Measured properties

- CaAl2Si3O10(H2O)3 (scolecite): density (measured) 2.285 g/cm³